Values from experiment

Ge (Fd-3m, diamond, highest reported value, Hall, 300 K) was studied experimentally, and its hole mobility equals 0.18 m²/(V s).

As measured, GaAs (low field, typical value) is found to have a hole mobility of 0.04 m²/(V s).

As measured, PbTe (Fm-3m, NaCl type, 77 K) is found to have a hole mobility of 3 m²/(V s).

InP (low field, typical value) was studied experimentally, and its hole mobility equals 0.015 m²/(V s).

As measured, Te (300 K) is found to have a hole mobility of 0.06 m²/(V s).

PbTe (1e+20 carriers per cm³, p-type, average over light and heavy holes, Hall, 298 K) was studied experimentally, and its hole mobility equals 0.04 m²/(V s).

Si (77 K) was studied experimentally, and its hole mobility equals 1.1 m²/(V s).

InSb (F-43m, zincblende, 77 K) was studied experimentally, and its hole mobility equals 1 m²/(V s).

As measured, GaAs (300 K) is found to have a hole mobility of 0.05 m²/(V s).

As measured, Bi0.92Sb0.08 (3.2e+17 carriers per cm³, cyclotron mobility, magnetic field along x3 (trigonal), p-type, 0.01% Sn, 77 K) is found to have a hole mobility of 0.56 m²/(V s).